formula, source, superconducting temperature [K]
Ta (zero magnetic field), experimental, 4.483
"Sm1.2Mo6S8 (R-3, Chevrel)", experimental, 2.9
"Sn (Fm-3m, film, fcc, vapour-quenched on Pd substrate)", experimental, 6.7
"(Gd0.667Ce0.333)4(La0.334Ba0.333Sr0.333)4Cu6O18.8 (ceramic, 446 phase, tetragonal, zero resistance, annealed in 200 atm oxygen partial pressure)", experimental, 39
Ta55Rh45 (amorphous), experimental, 3.37
"BaPt4Ge12 (filled skutterudite, in 2 mT field)", experimental, 4.98
La1.85Sr0.15Cu0.99Zn0.01O4 (powder), experimental, 27.9
"Bi2Sr2CaCu2O8 (Bi2212, slightly overdoped, approximate)", experimental, 80
"NdMo6Se8 (R-3, Chevrel phase, rhombohedral)", experimental, 8
KFe2As2 (approximate), experimental, 3.5
Zr, experimental, 0.59
"Bi2Sr2CaCu2O8 (Cccm, powder, 2212, approximate bulk transition, stoichiometric powder)", experimental, 85
"RbFe2As2 (undoped, bulk superconductivity)", experimental, 2.6
"BiAu2 (Fd-3m, C15)", experimental, 1.84
Bi2Sr2Ca2Cu3O10 (Bi2223), experimental, 110
Nb0.993O0.007, experimental, 8.78